Laboratory data

Measurements on Bi2S3 yield a density of 6.7 g/cm³.

By experiment, one obtains for CrB a density of 6.14 g/cm³.